Table 4. Band gap of some solids
Material	Eg (eV)
CeIn3	0
V3In	0